Measured properties

According to lab measurements, GaAs has an elastic constant C11 of 120 GPa.

According to lab measurements, TlBr (293 K) has an elastic constant C11 of 37.8 GPa.

According to lab measurements, AgMg (beta', 500 K) has an elastic constant C11 of 80.75 GPa.

In the laboratory, Nb (298 K) shows an elastic constant C11 of 245 GPa.

In the laboratory, BeAl2O4 (chrysoberyl, Cr-doped) shows an elastic constant C11 of 432 GPa.

In the laboratory, Li (Im-3m, bcc, adiabatic, 195 K) shows an elastic constant C11 of 13.4 GPa.

According to lab measurements, V (Im-3m, bcc) has an elastic constant C11 of 232.4 GPa.

In the laboratory, Sr(NO3)2 (cubic, 293 K) shows an elastic constant C11 of 42.55 GPa.

In the laboratory, CaO (1200 K) shows an elastic constant C11 of 178.1 GPa.

In the laboratory, MgAl7O11.5 (Fd-3m, spinel, 298 K) shows an elastic constant C11 of 312 GPa.

In the laboratory, Si (Fd-3m, diamond, 1477 K) shows an elastic constant C11 of 148 GPa.

In the laboratory, KAl0.6Cr0.4(SO4)2(H2O)12 (298 K) shows an elastic constant C11 of 24.7 GPa.